According to lab measurements, CdTe (Cd saturated, for Cd, 933 to 1193 K) has a diffusion prefactor D0 of 330 cm²/s. According to lab measurements, Co (polycrystal, β, for Co, 1373 to 1678 K) has a diffusion prefactor D0 of 0.83 cm²/s.